Measured properties

In the laboratory, (Fe0.70Mn0.30)75P16B6Al3 (amorphous) shows a Curie temperature of 143 K.
In the laboratory, Gd2Co17 shows a Curie temperature of 1209 K.